Measured properties

In the laboratory, Mg2PO4F (at 589 nm, wagnerite) shows a birefringence of 0.015.
In the laboratory, CaMgSiO4 (monticellite, may contain up to 10% forsterite in solid solution) shows a birefringence of 0.011.
According to lab measurements, K2Ca2Mg(SO4)4(H2O)2 (at 589 nm, polyhalite, gamma minus alpha) has a birefringence of 0.02.
According to lab measurements, AgGaSe2 (negative (ne < no)) has a birefringence of 0.033.
In the laboratory, SiO2 (low cristobalite) shows a birefringence of 0.003.
According to lab measurements, Na2Al2Si3O10(H2O)2 (at 589 nm, natrolite, maximum birefringence) has a birefringence of 0.012.
In the laboratory, Ca5(PO4)3Cl (at 589 nm, chlorapatite, synthetic) shows a birefringence of 0.0009.
In the laboratory, B2O3 (hexagonal) shows a birefringence of 0.033.
According to lab measurements, CaB2Si2O8 (danburite) has a birefringence of 0.009.
According to lab measurements, SiO2 (at 198540 nm, quartz, at 1510 GHz) has a birefringence of 0.048.
In the laboratory, HgS (at 589 nm, cinnabar, uniaxial positive) shows a birefringence of 0.35.
In the laboratory, NaAlSi3O8 (at 589 nm, low albite, natural mineral, gamma minus alpha) shows a birefringence of 0.01.
In the laboratory, CaSO4(H2O)2 (gypsum, average value for the natural mineral) shows a birefringence of 0.01.
According to lab measurements, SiO2 (at 600 nm, quartz) has a birefringence of 0.0091.
In the laboratory, SiO2 (at 750 nm, quartz) shows a birefringence of 0.0089.
In the laboratory, LiNbO3 (at 633 nm) shows a birefringence of 0.086.
In the laboratory, Mg3Si4O10(OH)2 (at 589 nm, talc) shows a birefringence of 0.04.
In the laboratory, LiNbO3 (at 1500 nm) shows a birefringence of 0.079.
In the laboratory, SnO2 (at 589 nm, cassiterite) shows a birefringence of 0.1.
According to lab measurements, CsB3O5 (P212121, at 1064 nm) has a birefringence of 0.059.
In the laboratory, AgGaSe2 (approximate) shows a birefringence of 0.022.
In the laboratory, Be2(OH)BO3 (at 589 nm, hambergite, natural mineral) shows a birefringence of 0.072.
According to lab measurements, Ca3MgSi2O8 (merwinite) has a birefringence of 0.016.
In the laboratory, Mn5(PO4)2(PO3OH)2(H2O)4 (at 589 nm, hureaulite) shows a birefringence of 0.012.
In the laboratory, SiO2 (at 589 nm, low quartz) shows a birefringence of 0.009.
According to lab measurements, CaCO3 (R-3c, at 589 nm, calcite, uniaxial negative) has a birefringence of 0.17.
According to lab measurements, Al6Si2O13 (mullite, visible) has a birefringence of 0.01.
In the laboratory, Hg2Cl2 (I4/mmm, calomel, body-centred tetragonal, positive sign) shows a birefringence of 0.65.
In the laboratory, Ag3AsS3 (at 10600 nm) shows a birefringence of 0.21.
According to lab measurements, Al2O3 (corundum (sapphire)) has a birefringence of 0.008.
In the laboratory, KFe2Al(Si2Al2O10)(OH)2 (siderophyllite) shows a birefringence of 0.05.
In the laboratory, Mg3ClB7O13 (at 589 nm, boracite, orthorhombic) shows a birefringence of 0.011.